{"formula": "LiNbO3 (average index, visible region)", "source": "experimental", "refractive index": 2.2}
{"formula": "AgGaS2 (at 10600 nm, in the basal plane, 293 K)", "source": "experimental", "refractive index": 2.3}
{"formula": "Na2SO4 (Fddd, at 589 nm, thenardite, greatest principal value)", "source": "experimental", "refractive index": 1.5}
{"formula": "Be3Al2Si6O18 (at 589.3 nm, beryl (emerald), natural emerald, Cr-bearing with high Fe, average of many samples, in the basal plane)", "source": "experimental", "refractive index": 1.6}
{"formula": "CdS (P63mc, at 671 nm, greenockite, in the basal plane)", "source": "experimental", "refractive index": 2.4}
{"formula": "Sr2Be3O5 (orthorhombic, along c)", "source": "experimental", "refractive index": 1.7}
{"formula": "Mg0.86Fe0.14SiO3 (at 589 nm, orthopyroxene (bronzite), middle principal value)", "source": "experimental", "refractive index": 1.7}
{"formula": "Na2Ca8(SiO3)3Si2O7(OH)6(H2O)8 (at 589 nm, jennite, greatest principal value)", "source": "experimental", "refractive index": 1.6}